Reported measurements

Th (5p1/2, for Th) was studied experimentally, and its core-level binding energy equals 229 eV.
FeO(OH) (goethite, Fe 2p, fitted component in leach residue, for Fe) was studied experimentally, and its core-level binding energy equals 711.2 eV.
As measured, Sn2S3 (2p3/2, for S) is found to have a core-level binding energy of 161.5 eV.
NiO (film, Ni 2p, component in surface passive film, for Ni) was studied experimentally, and its core-level binding energy equals 853.7 eV.
As measured, Ni5P4 (2p3/2, for P) is found to have a core-level binding energy of 129.5 eV.
As measured, FeSO4 (O 1s, C 1s reference 285 eV, for O) is found to have a core-level binding energy of 532.4 eV.
As measured, NiAl ((110) face, Al 2p3/2, metallic component under surface oxide, for Al) is found to have a core-level binding energy of 72.47 eV.
As measured, Cu (2p3/2 (L3), for Cu) is found to have a core-level binding energy of 933 eV.
As measured, Al (2p, metallic, used as calibration standard, for Al) is found to have a core-level binding energy of 72.7 eV.
As measured, Mg3Au (2p, for Mg) is found to have a core-level binding energy of 49.4 eV.
CuIn(Se0.7S0.3)2 (film, 3d3/2, for In) was studied experimentally, and its core-level binding energy equals 452 eV.
As measured, LiBr (3d5/2, for Br) is found to have a core-level binding energy of 68.9 eV.
As measured, LiF (1s, for Li) is found to have a core-level binding energy of 55.7 eV.
HfO2 (4f7/2, for Hf) was studied experimentally, and its core-level binding energy equals 16.7 eV.
CuSbS2 (chalcostibite, 2p3/2, sample without thermal treatment, after surface cleaning, for Cu) was studied experimentally, and its core-level binding energy equals 931.97 eV.
As measured, CsAlSi2O6 (pollucite, 3d, natural mineral, for Cs) is found to have a core-level binding energy of 724.6 eV.